Reported measurements

composition & method & refractive index \\
\hline
Cs2Mg(CrO4)2(H2O)6 (at 589 nm, least principal value) & experiment & 1.6369 \\
AgCl (at 18519 nm) & experiment & 1.92 \\
LaF3 (film, at 550 nm, indicative, varies with preparation) & experiment & 1.576 \\
Sb2Se3 (at 800 nm, crystalline state) & experiment & 4.939 \\